[experimental] Ni(OH)2 (approximate, p-type, discharged electrode material, optical absorption): optical gap = 3.7 eV
[experimental] Si (amorphous, film, hydrogenated a-Si:H, helium-diluted silane PECVD at 210 C, Tauc plot): optical gap = 1.6 eV